Experimental results

| formula | electron mobility [m²/(V s)], measured |
|---|---|
| InAs (film, 6.2e+13 carriers per cm³, undoped epitaxial layer on n++-InAs, grown In-rich, acceptor-type defects, 77 K) | 1.5 |